Values from experiment

- Cs3Sb3F12O3: unit cell (experimental) a = 14.26 Å, b = 10.793 Å, c = 20.656 Å
- NaCaMn3Si5O14(OH) (marsturite): unit cell (experimental) a = 7.7 Å, b = 12.03 Å, c = 6.78 Å
- SmCoO3 (Pm-3m, cubic perovskite): unit cell (experimental) a = 3.75 Å
- Eu1.91Ce0.09Cu0.99Ni0.01O4 (I4/mmm, ceramic, T' structure): unit cell (experimental) a = 3.904 Å, c = 11.875 Å
- AgPb3MnSb5S12 (uchucchacuaite): unit cell (experimental) a = 12.67 Å, b = 19.32 Å, c = 4.38 Å
- La2CuO4: unit cell (experimental) c = 13.17 Å
- Au6Hg5 (P63/mcm, hexagonal): unit cell (experimental) a = 7.019 Å, c = 10.184 Å
- TlZnF3 (P63/mmc, 6L hexagonal perovskite): unit cell (experimental) a = 5.934 Å, c = 14.52 Å
- Ba8Pt2.7Ge41.8 (clathrate type I, 298 K): unit cell (experimental) a = 10.726 Å
- KCoF3 (Pm-3m, cubic perovskite, 293 K): unit cell (experimental) a = 4.069 Å
- CaRh2 (Fd-3m, MgCu2 type): unit cell (experimental) a = 7.51 Å
- SN (film, δ, epitaxial on NaCl): unit cell (experimental) a = 6.8 Å, c = 5.24 Å